Measured properties

In the laboratory, UO2.06 (approximate value, approximate composition, for O) shows an activation energy of diffusion of 30 kcal/mol.